{"formula": "CaBr2", "source": "measured", "heat of fusion [kJ/mol]": 29}
{"formula": "MoF5", "source": "measured", "heat of fusion [kJ/mol]": 6.1}
{"formula": "InCl (β)", "source": "measured", "heat of fusion [kJ/mol]": 9.2}
{"formula": "Cu (fcc)", "source": "measured", "heat of fusion [kJ/mol]": 12.97}
{"formula": "Na2S", "source": "measured", "heat of fusion [kJ/mol]": 19}
{"formula": "Nb2O5", "source": "measured", "heat of fusion [kJ/mol]": 104.3}
{"formula": "PbO (massicot)", "source": "measured", "heat of fusion [kJ/mol]": 25.52}
{"formula": "Tb (β)", "source": "measured", "heat of fusion [kJ/mol]": 10.795}
{"formula": "Al2(SO4)3(H2O)18 (incongruent melting)", "source": "measured", "heat of fusion [kJ/mol]": 145.6}
{"formula": "NaCl", "source": "measured", "heat of fusion [kJ/mol]": 28.16}
{"formula": "LiBO2 (at 1117 K)", "source": "measured", "heat of fusion [kJ/mol]": 33.81}
{"formula": "Fe0.95O", "source": "measured", "heat of fusion [kJ/mol]": 31}
{"formula": "HCl (solid, at the melting point)", "source": "measured", "heat of fusion [kJ/mol]": 2}
{"formula": "N2O4 (solid)", "source": "measured", "heat of fusion [kJ/mol]": 14.662}
{"formula": "PbF2 (cubic)", "source": "measured", "heat of fusion [kJ/mol]": 12.6}
{"formula": "V2O5", "source": "measured", "heat of fusion [kJ/mol]": 64.5}